{"formula": "Al2O3 (at 589 nm, corundum, birefringent, single value)", "source": "measured", "refractive index": 1.76}
{"formula": "YAlO3 (at 1060 nm, Nd-doped laser crystal)", "source": "measured", "refractive index": 1.93}
{"formula": "AgCl (at 589 nm, made by fusion)", "source": "measured", "refractive index": 2.071}
{"formula": "ZnTe (F-43m, at 1030 nm, zincblende)", "source": "measured", "refractive index": 2.8}
{"formula": "As40S57Se3 (amorphous, at 656 nm)", "source": "measured", "refractive index": 2.5}
{"formula": "K3.676Na0.286Ca0.099Al4.254Fe0.014Si11.759O32 (at 589 nm, orthoclase, natural mineral, middle principal value)", "source": "measured", "refractive index": 1.523}
{"formula": "KAuCl3Br (at 589 nm, greatest principal value)", "source": "measured", "refractive index": 1.998}
{"formula": "Na5Al3F14 (film, chiolite, evaporated film, representative value)", "source": "measured", "refractive index": 1.35}
{"formula": "NaFe3(SO4)2(OH)6 (R3m, at 589 nm, natrojarosite, along c)", "source": "measured", "refractive index": 1.75}
{"formula": "SiO2 (at 589 nm, α quartz, along c)", "source": "measured", "refractive index": 1.55}
{"formula": "GaAs (approximate)", "source": "measured", "refractive index": 3.4}
{"formula": "Al2O3 (at 589 nm, corundum, natural, greatest principal value)", "source": "measured", "refractive index": 1.77}
{"formula": "Ce2Si2O7 (at 589 nm)", "source": "measured", "refractive index": 1.77}
{"formula": "Na4CeTiPSi7O22(H2O)5 (at 589 nm, laplandite, least principal value)", "source": "measured", "refractive index": 1.568}
{"formula": "C (at 4300 nm, diamond)", "source": "measured", "refractive index": 2.4}
{"formula": "SiC (at 589 nm, hexagonal (moissanite), along c)", "source": "measured", "refractive index": 2.691}
{"formula": "CaMgSi2O6 (at 589 nm, diopside, single listed index)", "source": "measured", "refractive index": 1.67}
{"formula": "Rb2Cu(SO4)2(H2O)6 (monoclinic, greatest principal value)", "source": "measured", "refractive index": 1.504}
{"formula": "Cs2Ni(SO4)2(H2O)6 (at 656 nm, least principal value)", "source": "measured", "refractive index": 1.5065}
{"formula": "RbBF4 (at 589 nm, orthorhombic)", "source": "measured", "refractive index": 1.333}
{"formula": "Fe5(OH)2(SO4)6(H2O)20 (at 589 nm, least principal value)", "source": "measured", "refractive index": 1.531}
{"formula": "SiO2 (amorphous, film, thermal oxide grown at 1000 C)", "source": "measured", "refractive index": 1.46}
{"formula": "Al2O3 (transparent range)", "source": "measured", "refractive index": 1.76}
{"formula": "Al5(CO3)(OH)13(H2O)5 (at 589 nm, scarbroite, average index)", "source": "measured", "refractive index": 1.509}
{"formula": "PbWO4 (at 420 nm, at emission maximum, 420 to 425 nm)", "source": "measured", "refractive index": 2.2}
{"formula": "Al (at 1319 nm)", "source": "measured", "refractive index": 1.23}
{"formula": "ZnS (F-43m, at 420 nm, zincblende, natural crystal, about 0.2% FeS)", "source": "measured", "refractive index": 2.517}
{"formula": "Al(OH)3 (at 589 nm, gibbsite, two equal principal indices)", "source": "measured", "refractive index": 1.577}
{"formula": "(PNF2)4 (P21/c, monoclinic, least principal value)", "source": "measured", "refractive index": 1.379}
{"formula": "Na4B10O17(H2O)4 (at 589 nm, biringuccite, least principal value)", "source": "measured", "refractive index": 1.496}
{"formula": "KCl (at 4000 nm)", "source": "measured", "refractive index": 1.47}
{"formula": "Al6Si2O13 (at 589 nm, mullite, mean index)", "source": "measured", "refractive index": 1.64}